Values from experiment

| compound | refractive index, experimental |
|---|---|
| TiO2 (film, at 640 nm, ALD film, 60 nm thick, 338 K) | 2.4 |
| CaF2 (Fm-3m, at 200 nm, fluorite) | 1.5 |
| As2Se3 (amorphous, at 1153 nm) | 2.9 |
| NaOH (at 589 nm, middle principal value) | 1.5 |
| Mg3(OH)4Si2O5 (at 589 nm, greatest principal value) | 1.6 |
| BeMg3Al8O16 (at 589 nm, taaffeite, greatest principal value) | 1.7 |
| Si3N4 (amorphous, film, LPCVD at 850 C, NH3/SiH4 = 6.67) | 2 |
| SiC (P63mc, at 616 nm, 4H, in the basal plane) | 2.7 |
| NaPO3 (amorphous, at 589.3 nm, melt-quenched metaphosphate glass, nominal composition) | 1.5 |
| BaFeSi4O10 (P4/ncc, at 589 nm, gillespite, in the basal plane) | 1.6 |
| ZnPbSiO4 (at 589 nm, least principal value) | 1.9 |
| Fe3(PO4)2(OH)2 (at 589 nm, barbosalite, middle principal value) | 1.8 |
| Ca2V2O7(H2O)2.5 (at 589 nm, greatest principal value) | 1.8 |
| (NH4)2Mn(SO4)2(H2O)6 (yellow light, middle principal value) | 1.5 |
| Li2SO4(H2O) (single value listed) | 1.5 |
| Ca0.585Sr0.415SiO3 (at 589 nm, 50 wt% SrSiO3, greatest principal value) | 1.6 |
| CaSO3(H2O)0.5 (Pbcn, at 589 nm, hannebachite, greatest principal value) | 1.6 |
| Al2O3 (R-3c, at 535 nm, sapphire, in the basal plane) | 1.8 |
| Ca3Mg(SiO4)2 (P21/c, at 589 nm, merwinite, synthetic, greatest principal value) | 1.7 |
| GaAs (at 619.8 nm, intrinsic, 298 K) | 3.9 |
| BaB2O4 (R3c, at 1014 nm, β, in the basal plane) | 1.7 |
| Ca2FeMn4Zn2Si2O10(OH)8 (C2, at 589 nm, franklinfurnaceite, greatest principal value) | 1.8 |
| Cs6Te(MoO4)6(H2O)7 (at 589 nm, middle principal value) | 1.7 |
| Ca9Si6O21(H2O) (at 589 nm, least principal value) | 1.6 |
| YLiF4 (I41/a, at 1047 nm, tetragonal, along c) | 1.5 |
| CdTe (F-43m, at 1400 nm, zincblende, 300 K) | 2.8 |
| Ca3Si3O9(H2O) (at 589 nm, rosenhahnite, middle principal value) | 1.6 |
| RbRh(SO4)2(H2O)12 (at 589 nm) | 1.5 |
| Na3AlF6 (film, visible light) | 1.4 |
| SiO2 (at 190 nm, quartz, in the basal plane, 293 K) | 1.7 |
| Ba2NaNb5O15 (middle principal value) | 2.3 |
| TiO2 (at 589 nm, brookite, single value) | 2.6 |